Experimental results

[lab-measured] Gd2Co14B (K1, 4.2 K): magnetic anisotropy constant = -1.3 MJ/m³